Laboratory data

Task: give the experimental result for Gd (to fcc, 300 K).
Answer: transition pressure 26 GPa

Task: give the experimental result for FeF2 (P42/mnm, rutile, to distorted fluorite structure, approximate, 298 K).
Answer: transition pressure 4.5 GPa

Q: What transition pressure has been measured for Sn (Sn-I, β, bct, to Sn-III, γ, bct)?
A: 9.4 GPa.

Q: What transition pressure has been measured for MgSiO3 (clinoenstatite, to majorite, 2423 K)?
A: 16.5 GPa.

Task: give the experimental result for PbHfO3 (tetragonal phase II, to orthorhombic phase III, approximate).
Answer: transition pressure 15 GPa

Task: give the experimental result for NH4NO3 (solid, between phases II and IV, 429.2 K).
Answer: transition pressure 0.7845 GPa

Task: give the experimental result for Nb2O5 (to amorphous, oxide simultaneously reduced, 300 K).
Answer: transition pressure 19.2 GPa

Q: What transition pressure has been measured for Se (Se-IV, to β-Po type Se-V)?
A: 60 GPa.

Q: What transition pressure has been measured for MnSe (Fm-3m, α, B1, to B8 structure, approximate, phases coexist up to 15 GPa, 298 K)?
A: 10 GPa.

Task: give the experimental result for Tl (II, to Tl III, 298 K).
Answer: transition pressure 3.68 GPa

Q: What transition pressure has been measured for GaN (P63mc, wurtzite, to rock salt, onset on compression)?
A: 53.6 GPa.

Q: What transition pressure has been measured for Ca0.988Mg0.918Fe0.078Mn0.016(CO3)2 (dolomite, to dolomite-II (calcite-III structure), approximate, natural sample, 300 K)?
A: 17 GPa.

Q: What transition pressure has been measured for Gd (hR24-Pr type, to mC4-Ce type, 298 K)?
A: 60.5 GPa.

Q: What transition pressure has been measured for Bi (II (monoclinic), to phase III (bct), 300 K)?
A: 2.8 GPa.

Q: What transition pressure has been measured for BN (HCP, first shock transition threshold)?
A: 12 GPa.

Task: give the experimental result for Hg (γ, orthorhombic, to delta-Hg, hcp).
Answer: transition pressure 37 GPa